Experiments find that LiNbO3 (film, at 632.8 nm, single-crystal sputtered film on c-sapphire, in the basal plane) has a refractive index of 2.3.
Experiments find that SiO2 (at 589.3 nm, hexagonal, along c, 291 K) has a refractive index of 1.6.
Experiment gives KCl (long-wavelength limit, n infinity) a refractive index of 1.5.
Experiments find that Ti (at 3.136 nm) has a refractive index of 1.
Experiment gives Mg(UO2)2(PO4)2(H2O)8 (at 589 nm, saléeite, greatest principal value) a refractive index of 1.6.
Experiments find that AuSbTe2 (Fm-3m, film, at 650 nm, rock salt) has a refractive index of 3.1.
Experiment gives SiC (infrared) a refractive index of 2.7.
Experiments find that KGd(WO4)2 (C2/c, at 1027 nm, Yb-doped, least principal value) has a refractive index of 2.